## Au (solid/vapour, average over faces, 1300 K)
Experimental results
mean surface energy: 1.4 J/m²